Measured properties

Mn (β, 1200 K) | experimental | linear thermal expansion coefficient 48.2 10⁻⁶/K
Si (cubic, 300 K) | experimental | linear thermal expansion coefficient 2.44 10⁻⁶/K
Al (at 273 or 293 K) | experimental | linear thermal expansion coefficient 23 10⁻⁶/K
Cd (200 K) | experimental | linear thermal expansion coefficient 30.2 10⁻⁶/K
Te (hexagonal, helical chains, along c, 295 K) | experimental | linear thermal expansion coefficient -2.9 10⁻⁶/K
CaO (cubic, 811 to 1366 K) | experimental | linear thermal expansion coefficient 14.4 10⁻⁶/K
Zn (273 K) | experimental | linear thermal expansion coefficient 29.69 10⁻⁶/K
Si3N4 | experimental | linear thermal expansion coefficient 2.4 10⁻⁶/K